Laboratory data

[measured] NH4H2PO4 (at 300 nm, in the basal plane): refractive index = 1.6
[measured] (NH4)2Zn(SO4)2(H2O)6 (at 589 nm, monoclinic, least principal value): refractive index = 1.5
[measured] TiO2 (P42/mnm, film, rutile, approximate, visible, Ti film oxidised in air at 420 C): refractive index = 2.8
[measured] Al2SiO5 (at 589 nm, andalusite, mean refractive index of birefringent crystal): refractive index = 1.6
[measured] KAl3Si3O10(OH)2 (at 601 nm, muscovite, slow ray, thin mica sheet, in the basal plane): refractive index = 1.6
[measured] Al2SiO4F2 (at 589.3 nm, topaz, greatest principal value): refractive index = 1.6
[measured] (NH4)2HPO4 (at 589 nm, monoclinic, 298 K): refractive index = 1.5
[measured] Zn3(PO4)2(H2O)4 (Pnma, at 589 nm, hopeite, greatest principal value): refractive index = 1.6
[measured] Y2O3 (average index, visible): refractive index = 1.9
[measured] HBO2 (I, cubic): refractive index = 1.6
[measured] PbMoO4 (at 546.07 nm, in the basal plane, 292.65 K): refractive index = 2.4
[measured] KPu(SO4)2(H2O)2 (at 589 nm, greatest principal value): refractive index = 1.6
[measured] SiO2 (amorphous, fused silica): refractive index = 1.5
[measured] CsNO3 (at 589 nm): refractive index = 1.6
[measured] LiYF4 (Nd-doped, along c): refractive index = 1.5
[measured] Mg2Al4Si5O18 (cordierite, approximate mean index): refractive index = 1.5
[measured] TeO2 (n_infinity, electronic long-wavelength limit, along c): refractive index = 2.3
[measured] GaAs0.875P0.125 (polycrystal, at 2070 nm, Se- or Te-doped, n~1e18 cm-3, 87 K): refractive index = 3.2
[measured] NaAlSi2O6 (polycrystal, jadeite, gemmological refractometer value): refractive index = 1.7
[measured] HgSe (at 589 nm): refractive index = 3.5
[measured] Cu (at 5500 nm): refractive index = 3.2
[measured] NaHSi2O4(OH)2(H2O)2 (Pmna, at 589 nm, kanemite, least principal value): refractive index = 1.5
[measured] NH4I (at 486 nm, cubic): refractive index = 1.7
[measured] Ca2Mg3Al2Si6Al2O22(OH)2 (at 589 nm, tschermakite, least principal value): refractive index = 1.6
[measured] BaCe2(CO3)3F2 (P63/mmc, at 589 nm, cordylite, along c): refractive index = 1.6
[measured] GaSe (mid-infrared): refractive index = 2.6
[measured] Pt (film, at 1969 nm): refractive index = 5.9
[measured] TiO2 (P42/mnm, rutile, mean index): refractive index = 2.8
[measured] GaAs (at 867 nm, at the band gap energy): refractive index = 3.6
[measured] In (at 1560 nm, 298 K): refractive index = 2.3
[measured] GeO2 (α-quartz type, along c): refractive index = 1.7
[measured] SiO2 (amorphous, approximate, over main infrared transmission range): refractive index = 1.5